| compound | Néel temperature [K], experimental |
|---|---|
| TbOOH (P21/m, monoclinic) | 10 |
| CeIn3 (Pm-3m, AuCu3 type) | 10.2 |
| Sr2MnMoO6 | 12 |
| Er (conical ferromagnetic below 19.6 K) | 85 |
| SmAu2Si2 | 15.9 |
| YbBa2Cu3O6.9 (rare-earth ordering, approximate value, oxygen-rich, oxygen deficiency about 0.1) | 0.35 |
| MnSc2S4 (Fd-3m, spinel, to incommensurate order; commensurate below 1.9 K) | 2.3 |
| Dy (P63/mmc, hcp, helimagnetic to paramagnetic) | 178.5 |
| ErAs (film, 250 A epitaxial film) | 4.8 |
| CoTiO3 | 35.6 |
| NiTiO3 (R-3, ilmenite) | 22 |
| LaMnO3 (A-type) | 140 |
| NiO (Fm-3m, NaCl type) | 530 |
| UOTe (P4/nmm, PbFCl type) | 164 |
| LaMnO3 (orthorhombic perovskite, A-type order) | 145 |
| CeZn2 (Imma, KHg2 type) | 8 |
| HoNi2B2C (I4/mmm, LuNi2B2C type) | 5.8 |
| CeB6 | 2.3 |
| CsMn0.25Ni0.75F3 (9H) | 5 |
| (Pb0.5Cu0.5)2(Ba0.5Sr0.5)2PrCu2O8 (tetragonal (Pb,Cu)-2212, Pr ordering, oxygen content 8+delta) | 9 |
| ErCu2Ge2 | 1.9 |
| Fe2SiO4 (fayalite) | 65 |
| Mn3Zn0.96N (antiperovskite, approximate, first-order transition) | 185 |
| CoCl2(H2O)6 (monoclinic) | 2.29 |